Values from experiment

Researchers measured B2O3 (glass or hexagonal crystal) and found that its melting point is 450 °C.
Researchers measured GeF2 and found that its melting point is 112 °C.
When RbFeCl3 is measured, the melting point is 501 °C.
When IBr is measured, the melting point is 40.5 °C.
When ScTaO4 is measured, the melting point is 2340 °C.
When V3B4 (orthorhombic) is measured, the melting point is 2610 °C.
Researchers measured SiO2 (α-quartz) and found that its melting point is 1423 °C.
Researchers measured BeCl2 (alpha) and found that its melting point is 415 °C.
Researchers measured Dy2SiO5 and found that its melting point is 1930 °C.
Researchers measured Li3AlF6 and found that its melting point is 782 °C.
When CBr4 is measured, the melting point is 93 °C.
When Co2Si (Pnma, PbCl2 type) is measured, the melting point is 1332 °C.
Researchers measured Zr and found that its melting point is 1853 °C.
Researchers measured UB12 (cubic UB12 type, congruent) and found that its melting point is 2235 °C.
When TcF6 is measured, the melting point is 37 °C.
When AsI2 is measured, the melting point is 124 °C.
Researchers measured CaAl4O7 and found that its melting point is 1770 °C.
Researchers measured Na2ZrSiO5 (orthorhombic, incongruent) and found that its melting point is 1477 °C.
When Pd0.7Ag0.3 is measured, the melting point is 1375 °C.
Researchers measured Ag0.279Zn0.721 and found that its melting point is 632 °C.
When USb (Fm-3m, NaCl type) is measured, the melting point is 1850 °C.
When Cu0.540Ni0.460 (nominal Cu-44 wt% Ni) is measured, the melting point is 1250 °C.
When KBr is measured, the melting point is 728 °C.
When TaC (cubic) is measured, the melting point is 3800 °C.